{"formula": "Tl (enthalpy of atomization)", "source": "lab-measured", "cohesive energy [kJ/mol]": 186}
{"formula": "Cu (fcc, atomization enthalpy at 298 K, 298 K)", "source": "lab-measured", "cohesive energy [kJ/mol]": 338.3}
{"formula": "Ho (enthalpy of sublimation)", "source": "lab-measured", "cohesive energy [kJ/mol]": 300.8}
{"formula": "Mg (sublimation enthalpy)", "source": "lab-measured", "cohesive energy [kJ/mol]": 149}
{"formula": "Ta (enthalpy of atomization from standard state, 298 K)", "source": "lab-measured", "cohesive energy [kJ/mol]": 782}
{"formula": "K (heat of atomization at 25 C, 298 K)", "source": "lab-measured", "cohesive energy [kJ/mol]": 90}
{"formula": "Eu (atomization enthalpy at 298 K, 298 K)", "source": "lab-measured", "cohesive energy [kJ/mol]": 175.3}
{"formula": "Ca (enthalpy of atomization)", "source": "lab-measured", "cohesive energy [kJ/mol]": 177.7}